{"formula": "Si (maximum, equilibrium, for As)", "source": "experimental", "solid solubility [per cm³]": 1.5e+21}
{"formula": "Si (maximum, for N)", "source": "experimental", "solid solubility [per cm³]": 5e+15}
{"formula": "Si (maximum, for Sb)", "source": "experimental", "solid solubility [per cm³]": 6.8e+19}
{"formula": "Si (maximum, for P, 1473 K)", "source": "experimental", "solid solubility [per cm³]": 1.3e+21}
{"formula": "Si (for Cu, 1373 K)", "source": "experimental", "solid solubility [per cm³]": 9e+17}
{"formula": "Si (for O, 1673 K)", "source": "experimental", "solid solubility [per cm³]": 2e+18}
{"formula": "SiC (P63mc, (0001) face, 6H, silicon face, for Ga, 2498 K)", "source": "experimental", "solid solubility [per cm³]": 1.9e+19}
{"formula": "CdTe (maximum, at minimum Cd vapor pressure, for Ge, 953 K)", "source": "experimental", "solid solubility [per cm³]": 4e+19}